Laboratory data

Measurements on CuCl2 (cI (high-temperature)) yield a melting point of 871 K. By experiment, one obtains for KBr (cubic) a melting point of 1010 K. Measurements on NbCl5 yield a melting point of 483 K. By experiment, one obtains for Ga1.2In0.8Se3 (cubic) a melting point of 1140 K. By experiment, one obtains for IrSb3 (Im-3, skutterudite, incongruent (peritectic)) a melting point of 1410 K. Measurements on PI3 (hexagonal) yield a melting point of 334 K. By experiment, one obtains for KCl a melting point of 1050 K. By experiment, one obtains for TlBr (Pm-3m) a melting point of 740 K. By experiment, one obtains for PbO (yellow) a melting point of 1170 K. Measurements on ZnSb (rhombic) yield a melting point of 820 K. Measurements on W5Si3 (I4/mcm, D8m) yield a melting point of 2590 K. Measurements on Ca4Si2O7F2 yield a melting point of 1680 K.